Researchers measured Ge (P43212, γ-Ge, tetragonal, decompressed from β-Ge) and found that its unit cell is a = 5.93 Å, c = 6.98 Å.